Experimental results

Y2O3 (film, 20 nm sputtered film on Si, annealed at 800 C in O2) | measured | static permittivity 12